Laboratory data

Si3W5 (I4/mcm, Si3W5 type) | experimental | unit cell a = 9.61 Å, c = 4.96 Å
LaGaO3 (perovskite, cubic or pseudocubic perovskite cell) | experimental | unit cell a = 3.875 Å
ErMn2O5 | experimental | unit cell a = 7.236 Å, b = 8.458 Å, c = 5.665 Å
Na4SiO4 (triclinic) | experimental | unit cell a = 5.56 Å, b = 8.38 Å, c = 6.18 Å
Cu6Ag2Pb25Bi26S68 (neyite, alternative cell with beta 96.8 deg) | experimental | unit cell a = 37.5 Å, b = 4.07 Å, c = 41.6 Å
Ba3Co2Fe24O41 (Z-type hexagonal ferrite) | experimental | unit cell a = 5.88 Å, c = 52.3 Å
ZnGa2Se4 (defect chalcopyrite, structure assignment uncertain, 298 K) | experimental | unit cell a = 5.496 Å, c = 10.99 Å
KYbSiS4 (monoclinic) | experimental | unit cell a = 6.324 Å
Hg3Pb16Sb18S46 (marrucciite, monoclinic) | experimental | unit cell c = 23.99 Å
Ba(Er0.5Nb0.5)O3 ((NH4)3FeF6 type ordered perovskite) | experimental | unit cell a = 8.427 Å
NaBrO3 (unirradiated, 301 K) | experimental | unit cell a = 6.707 Å
EuFe4P12 (Im-3, filled skutterudite) | experimental | unit cell a = 7.806 Å